Experimental results

- Sr2NiReO6 (perovskite): magnetic order (experimental) ferrimagnetic
- Fe1.9Mn1.1Al (Fm-3m, polycrystal, L2_1, nominal composition): magnetic order (experimental) ferromagnetic
- Fe2P (P-62m, hexagonal): magnetic order (experimental) ferromagnetic
- EuSe (film, zero field, metamagnet, epitaxial layer, 1.7 K): magnetic order (experimental) antiferromagnetic
- Fe (bcc, ferrite, very dilute C in alpha-Fe): magnetic order (experimental) ferromagnetic
- Ce4Pt12Sn25 (cubic): magnetic order (experimental) antiferromagnetic
- NiO (two collinear sublattices): magnetic order (experimental) antiferromagnetic
- NiCl2 (metamagnetic, ferromagnetic in strong fields): magnetic order (experimental) antiferromagnetic
- Cr2Ge2Te6 (film, bilayer): magnetic order (experimental) ferromagnetic
- Ag2NiCrF7 (weberite type): magnetic order (experimental) ferrimagnetic
- HoNi2B2C (commensurate, below 5.2 K): magnetic order (experimental) antiferromagnetic
- ErAgSe2 (polycrystal, ErAgSe2 type): magnetic order (experimental) antiferromagnetic
- Fe0.0265Pd0.9735: magnetic order (experimental) ferromagnetic
- CeAl (noncollinear, metamagnetic in applied field): magnetic order (experimental) antiferromagnetic
- Cu5FeS4 (bornite, orthorhombic): magnetic order (experimental) antiferromagnetic
- LaTiO3 (orthorhombic perovskite, type-G, canted with weak ferromagnetic component): magnetic order (experimental) antiferromagnetic
- Sc0.76In0.24 (disordered solid solution): magnetic order (experimental) ferromagnetic
- Li3Fe2(PO4)3 (α): magnetic order (experimental) antiferromagnetic
- BiFeO3 (R3c, G-type with long-period spiral): magnetic order (experimental) antiferromagnetic
- NdSb: magnetic order (experimental) antiferromagnetic
- LaMnO3 (orthorhombic, canted): magnetic order (experimental) antiferromagnetic
- DyRh1.1Sn3.6: magnetic order (experimental) ferromagnetic
- Fe0.55Mn0.45 (fcc): magnetic order (experimental) antiferromagnetic
- CrSb (P63/mmc, NiAs type, slight metal excess, Cr(1+delta)Sb; uniaxial): magnetic order (experimental) antiferromagnetic